compound & method & Poisson's ratio \\
\hline
Al2O3 (ceramic, representative engineering ceramic) & experiment & 0.22 \\